Reported measurements

formula	resistivity (measured) [μΩ cm]
Hf (polycrystal, α, iodide-process Hf, up to 1.5% Zr, 300 K)	39.3
Ta	12.41
Hf (hexagonal)	32.3
ZrC (cubic)	63
Sn (273 K)	10.2
Gd (P63/mmc, α, in the basal plane, 298 K)	135.1
Pt0.7976Ir0.2024 (polycrystal, annealed)	31
Li (293 K)	9.4
NpPt3 (P63/mmc, polycrystal, TiNi3 type, approximate, probably highly textured sample, 298 K)	220
Mg (in the basal plane, 700 K)	11.4
Ag (pure bulk, 300 K)	1.63
Na (conductivity, rounded to integer)	4.76
Os (residual resistivity subtracted, 900 K)	26
Ir (electrical conductivity, 273 K)	5
Sc (P63/mmc, hcp, 299 K)	61
Cu (film, fcc, 298 K)	2.43
NiAl (β, 298 K)	8.4
Os (electrical conductivity, 273 K)	9.09
Ca (polycrystal, 500 K)	6
U (polycrystal, residual resistivity subtracted, 80 K)	8.4
Ti2AlC (ceramic)	22.7
Sn (technically pure, 293 K)	11
W (400 K)	7.2
VC (Fm-3m, NaCl type)	160